Measured properties

According to lab measurements, Ca31Sn20 (I4/mcm, Pt20Pu31 type, directly measured, not X-ray density) has a density of 3.74 g/cm³.

In the laboratory, Cu3N (298 K) shows a density of 5.84 g/cm³.

In the laboratory, Li2SiO3 (Cmc21, orthorhombic) shows a density of 2.478 g/cm³.

In the laboratory, MgI2(H2O)8 shows a density of 2.1 g/cm³.

According to lab measurements, Al2SiO5 (Pnma, sillimanite, given as specific gravity) has a density of 3.24 g/cm³.

According to lab measurements, (NH4)3GaF6 has a density of 2.1 g/cm³.

In the laboratory, OsSbSe (P21/c, arsenopyrite type, 298 K) shows a density of 10.89 g/cm³.

According to lab measurements, CrK(SO4)2(H2O)12 (alum) has a density of 1.8 g/cm³.

In the laboratory, Y2.6Ca0.4Fe4.6Zr0.4O12 (ceramic, garnet, low-porosity sintered material) shows a density of 5.042 g/cm³.

In the laboratory, Ca5(PO4)3F (apatite, specific gravity of mineral) shows a density of 3.2 g/cm³.

In the laboratory, ZnS (cubic, 300 K) shows a density of 4.075 g/cm³.

In the laboratory, Cr3B4 (orthorhombic, theoretical density) shows a density of 5.76 g/cm³.